K0.47Na0.53NbO3 (poled along pseudocubic [001]) | measured | piezoelectric coefficient e31 -5.9 C/m²
ZnS (hexagonal (6mm)) | measured | piezoelectric coefficient e31 -0.014 C/m²